Laboratory data

[measured] KH2AsO4 (at 694.3 nm, tetragonal, d36): second-harmonic coefficient = 0.47 pm/V
[measured] LiNbO3 (at 1060 nm, d22, congruent melt, Li/Nb = 0.946): second-harmonic coefficient = 2.1 pm/V
[measured] CuI (F-43m, at 946 nm, zincblende, d14): second-harmonic coefficient = -3.47 pm/V
[measured] BaTiO3 (d33, bulk, approximate): second-harmonic coefficient = 6.8 pm/V
[measured] LiGaTe2 (I-42d, at 4500 nm, chalcopyrite, d36): second-harmonic coefficient = 43 pm/V
[measured] LiNbO3 (at 1152 nm, d31): second-harmonic coefficient = 5.01 pm/V
[measured] Li2B4O7 (d31): second-harmonic coefficient = 0.12 pm/V
[measured] PbNb4O11 (at 1064.2 nm, d33, point group mm2): second-harmonic coefficient = -8.88 pm/V
[measured] K3B6O10Br (R3m, d22): second-harmonic coefficient = 0.83 pm/V
[measured] KNbO3 (at 1064 nm, orthorhombic, d31): second-harmonic coefficient = -12.88 pm/V
[measured] Li2SO4(H2O) (d14): second-harmonic coefficient = -0.06 pm/V
[measured] CsH2AsO4 (at 690 nm, d36): second-harmonic coefficient = 0.32 pm/V
[measured] KNbO3 (at 1064 nm, d32, sign uncertain): second-harmonic coefficient = 11.9 pm/V
[measured] LiIO3 (at 1064 nm, d33): second-harmonic coefficient = 5 pm/V
[measured] NH4H2PO4 (at 1064 nm, d36): second-harmonic coefficient = 0.47 pm/V
[measured] HgS (at 10600 nm, cinnabar, d11): second-harmonic coefficient = 50.2 pm/V
[measured] LiB3O5 (at 1064 nm, d131): second-harmonic coefficient = 0.85 pm/V
[measured] KNbO3 (at 1064 nm, d15, relative to quartz d11): second-harmonic coefficient = 12.4 pm/V
[measured] LiNbO3 (R3c, d31, MgO-doped): second-harmonic coefficient = -4.69 pm/V
[measured] AgInSe2 (at 10600 nm, d36): second-harmonic coefficient = 55.9 pm/V
[measured] BaTiO3 (d33, visible region): second-harmonic coefficient = 6.8 pm/V
[measured] RbH2AsO4 (at 694 nm, d36): second-harmonic coefficient = 0.4 pm/V
[measured] NH4H2PO4 (d36): second-harmonic coefficient = 0.6 pm/V
[measured] BiB3O6 (d312, full tensor notation): second-harmonic coefficient = 2.4 pm/V
[measured] CuInS2 (at 10600 nm, d36): second-harmonic coefficient = 10.6 pm/V
[measured] Ba2NaNb5O15 (at 1060 nm, d31): second-harmonic coefficient = -13.2 pm/V
[measured] CsTiOAsO4 (at 1064 nm, d33): second-harmonic coefficient = 18.1 pm/V
[measured] HIO3 (d14): second-harmonic coefficient = 6.6 pm/V
[measured] Ag3AsS3 (at 10600 nm, d15): second-harmonic coefficient = 11.3 pm/V
[measured] Ca4GdO(BO3)3 (at 1064.2 nm, d32): second-harmonic coefficient = 2.23 pm/V
[measured] KTiOAsO4 (at 1064.2 nm, d31): second-harmonic coefficient = 2.5 pm/V
[measured] NaNO2 (at 1060 nm, d33, absolute value, relative to KDP d36): second-harmonic coefficient = 0.094 pm/V